According to lab measurements, Li (298 K) has a standard entropy of 28.05 J/(mol K). According to lab measurements, Se (P3121, trigonal (metallic form), 298 K) has a standard entropy of 42.44 J/(mol K).